Laboratory data

- ZrB2 (hot hardness, 296 K): not stated hardness (lab-measured) 20 GPa
- ZrB2 (hot hardness, 873 K): not stated hardness (lab-measured) 9 GPa